By experiment, one obtains for AlAs (indirect) a band gap of 2.12 eV. By experiment, one obtains for SiC (F-43m, 3C, excitonic gap, exciton binding energy not added, 2 K) a band gap of 2.39 eV. By experiment, one obtains for C (diamond) a band gap of 5.46 eV. Measurements on V2O5 (film, approximate value, UPS and IPES) yield a band gap of 2.8 eV. By experiment, one obtains for InAs (F-43m, zinc blende) a band gap of 0.42 eV. Measurements on (In0.36Ga0.64)2O3 (film) yield a band gap of 4.02 eV. By experiment, one obtains for ZnGeAs2 (I-42d, chalcopyrite) a band gap of 1.16 eV. Measurements on CdTe (direct (Γ), extrapolated to 0 K, 0 K) yield a band gap of 1.61 eV. By experiment, one obtains for AlN (direct) a band gap of 6.1 eV. Measurements on C (Fd-3m, diamond, type II diamond, 0 K) yield a band gap of 5.51 eV. Measurements on SnS (orthorhombic, 300 K) yield a band gap of 1.09 eV. Measurements on HfO2 yield a band gap of 6.07 eV.